Laboratory data

## ZnS (cubic (c-ZnS))
Measured results
elastic constant C12: 64.6 GPa

## CaMoO4 (tetragonal, 298 K)
Measured results
elastic constant C12: 66.4 GPa

## MgAl2O4 (spinel, 800 K)
Measured results
elastic constant C12: 157.7 GPa

## CdTe (cubic)
Measured results
elastic constant C12: 36.7 GPa

## KCl (adiabatic, 300 K)
Measured results
elastic constant C12: 6.6 GPa

## MgO (Fm-3m, NaCl type, adiabatic, 298 K)
Measured results
elastic constant C12: 95.08 GPa

## GaN (P63mc, wurtzite, bulk)
Measured results
elastic constant C12: 145 GPa

## RbF (Fm-3m, rock salt)
Measured results
elastic constant C12: 12.5 GPa

## Fe (Im-3m, α (bcc), adiabatic, 298 K)
Measured results
elastic constant C12: 135.6 GPa

## Ni (cubic, magnetically saturated, 298 K)
Measured results
elastic constant C12: 152 GPa

## Zn (hexagonal, 298 K)
Measured results
elastic constant C12: 34 GPa

## KNbO3
Measured results
elastic constant C12: 96 GPa